Measured properties

Task: give the experimental result for SrFeO2F (perovskite).
Answer: magnetic order antiferromagnetic

Task: give the experimental result for KCo2Se2 (I4/mmm, ThCr2Si2 type).
Answer: magnetic order ferromagnetic

Task: give the experimental result for MgFe2O4 (Fd-3m, spinel, partially inverse).
Answer: magnetic order ferrimagnetic

Q: What magnetic order has been measured for Pt3Co (Pm-3m, L1_2, atomically ordered)?
A: ferromagnetic.

Task: give the experimental result for TmFeO3 (perovskite).
Answer: magnetic order antiferromagnetic

Task: give the experimental result for Mn3Ga (I4/mmm, tetragonal, Al3Ti type).
Answer: magnetic order ferrimagnetic

Q: What magnetic order has been measured for Pr0.8Sr0.2MnO3 (polycrystal, coexisting metallic and insulating ferromagnetic phases, 4.2 K)?
A: ferromagnetic.

Q: What magnetic order has been measured for CeCuSi2 (Cmcm, CeNiSi2 type)?
A: ferromagnetic.

Task: give the experimental result for Cu50Mn25Al25 (polycrystal, melt-spun ribbon).
Answer: magnetic order ferromagnetic

Task: give the experimental result for MnPt3 (Pm-3m, Cu3Au type, ordered state).
Answer: magnetic order ferromagnetic

Task: give the experimental result for Co2FeAl.
Answer: magnetic order ferromagnetic

Task: give the experimental result for CoCl2 (rhombohedral).
Answer: magnetic order antiferromagnetic